Reported measurements

## Mg(H2O)6(N5)2(H2O)4 (205 K)
Measured results
density: 1.437 g/cm³

## Tl5Sb5As8S22 (P21/c, rebulite, calculated from X-ray cell)
Measured results
density: 4.94 g/cm³

## Na0.3K0.7Cl (X-ray density from lattice constant)
Measured results
density: 2.0217 g/cm³

## Hf3P2
Measured results
density: 11.1 g/cm³

## ScB2 (P6/mmm, AlB2 type, 298 K)
Measured results
density: 3.67 g/cm³

## Zr (Im-3m, β (bcc))
Measured results
density: 6.4 g/cm³

## Te (P3121, polycrystal, trigonal, minority phase in sintered SnTe pellet)
Measured results
density: 6.131 g/cm³

## SiO2 (α-quartz, cultured quartz, 298 K)
Measured results
density: 2.6484 g/cm³